Experiment gives Y3Ru4Ge13 (Pm-3n, cubic Pm3n) a superconducting temperature of 2.9 K.

Experiments find that Os3Th7 (P63mc, D10_2) has a superconducting temperature of 1.5 K.

Experiments find that Gd0.2PbMo6S8 has a superconducting temperature of 14 K.

Experiments find that La80Au20 (amorphous, liquid quenched) has a superconducting temperature of 3.5 K.

Experiment gives La0.1Ce0.1Pr0.2Nd0.3Sm0.3O0.5F0.5BiS2 (LaOBiS2 type) a superconducting temperature of 4.9 K.

Experiment gives Y2CrC3 a superconducting temperature of 1.5 K.

Experiments find that YBa2Cu3O7 (film, detector film on SrTiO3) has a superconducting temperature of 85 K.

Experiment gives Bi2Sr2CaCu2O8 (Bi2212, orthorhombic, maximum Tc of the compound) a superconducting temperature of 85 K.

Experiments find that EuBaSrCu3O7 has a superconducting temperature of 88 K.

Experiment gives Pb (zone-melted) a superconducting temperature of 7.2 K.

Experiment gives Lu0.275Rh0.725 (Fd-3m, C15, non-stoichiometric Laves phase) a superconducting temperature of 1.3 K.

Experiments find that Ta (Im-3m, A2) has a superconducting temperature of 4.4 K.